The bandgap is 3.3 eV for Cs₂Te and 0.2 eV for Pb0.8Sn0.2Te.